When Sm2(MoO4)3 is measured, the ferroelectric Curie temperature is 197 °C.

Researchers measured LiTaO3 and found that its ferroelectric Curie temperature is 620 °C.

Researchers measured SbNbO4 (Pna21, orthorhombic) and found that its ferroelectric Curie temperature is 403 °C.

When Pb0.75La0.25TiO3 (ceramic) is measured, the ferroelectric Curie temperature is 105 °C.